Laboratory data

- BaO (298 K): formation enthalpy (measured) -558.94 kJ/mol
- ZnF2 (P42/mnm, rutile, 298 K): formation enthalpy (measured) -736.4 kJ/mol
- SnSe: formation enthalpy (measured) -86.4 kJ/mol
- SrCO3 (298 K): formation enthalpy (measured) -1218.4 kJ/mol
- MgAl2O4 (spinel, 298 K): formation enthalpy (measured) -2288 kJ/mol
- CaCO3 (298 K): formation enthalpy (measured) -1206.9 kJ/mol
- CaSiO3 (298 K): formation enthalpy (measured) -1634.9 kJ/mol
- KClO4 (298 K): formation enthalpy (measured) -434 kJ/mol